Measured properties

In the laboratory, Na0.76K0.04Ba0.2Nb0.8Ti0.2O3 (ceramic, direct-gap Tauc extrapolation, UV-visible Tauc plot) shows an optical gap of 3.39 eV.
According to lab measurements, InP (substrate absorption cutoff, approximate, photoresponse cutoff, 80 K) has an optical gap of 1.4 eV.
In the laboratory, As2Se3 (amorphous, liquid quenched, 300 K) shows an optical gap of 1.76 eV.
In the laboratory, GaN (film, dimethylhydrazine grown on sapphire, highly resistive, inhomogeneous thickness, optical transmission fit) shows an optical gap of 3.26 eV.
In the laboratory, CuFeS2 (chalcopyrite, optical absorption) shows an optical gap of 0.53 eV.
In the laboratory, Lu2SiO5 (C2/c, monoclinic C2/c, Ce-doped, (001) plate, linear extrapolation of absorption edge, optical transmission, 298 K) shows an optical gap of 6.22 eV.
In the laboratory, GeS (orthorhombic, approximate, indirect forbidden fit (cube-root law), optical absorption) shows an optical gap of 1.5 eV.
In the laboratory, Fe6Ti4O17 shows an optical gap of 2.35 eV.
According to lab measurements, MnTe (P63/mmc, NiAs type, approximate value) has an optical gap of 1.3 eV.
According to lab measurements, CuInS2 (film, chalcopyrite, direct; single-phase film sulfurised at 450 C, UV-visible absorption) has an optical gap of 1.48 eV.
In the laboratory, Cd7P4Cl6 (UV-visible absorption) shows an optical gap of 2.63 eV.
According to lab measurements, Bi2S3 (film, sputtered at 300 C, 0.75 cm from deposition centre (thickest), Tauc plot) has an optical gap of 1.76 eV.
According to lab measurements, CdAs2 (tetragonal, in the basal plane, 0 K) has an optical gap of 1.04 eV.
In the laboratory, Ga2O3 (β, light polarised parallel to [001], along [001]) shows an optical gap of 4.56 eV.
In the laboratory, RhSe3 (polycrystal, defect pyrite, trigonally distorted, n-type, composition approximate (Rh2/3Se2)) shows an optical gap of 0.7 eV.
According to lab measurements, In2Te3 (F-43m, β, sphalerite, 300 K) has an optical gap of 1.03 eV.
According to lab measurements, MoO3 (film, hexagonal h-MoO3, indirect, grown on wood at pH 1.5, UV-vis Tauc plot) has an optical gap of 2.93 eV.
According to lab measurements, InP (amorphous, film, optical transmission, 300 K) has an optical gap of 1.45 eV.
According to lab measurements, Ge0.07GaN (P63mc, film, 1.3e+18 carriers per cm³, wurtzite, direct, n-type, sputtered at 400 C, N-deficient, UV-Vis Tauc plot, 298 K) has an optical gap of 3.02 eV.
According to lab measurements, Zn0.98Fe0.02O (direct, UV-vis absorption) has an optical gap of 3.21 eV.
According to lab measurements, BaTiO3 (amorphous, film, direct allowed, annealed at 373 K, 80 nm thick, predominantly amorphous, transmittance Tauc plot) has an optical gap of 3.91 eV.
In the laboratory, Cs3Sb2I9 shows an optical gap of 1.89 eV.
According to lab measurements, CdGeAs2 (amorphous, Tauc extrapolation, quadratic law, optical absorption, 298 K) has an optical gap of 0.71 eV.
According to lab measurements, Cs2O (film, optical transmission) has an optical gap of 2.0 eV.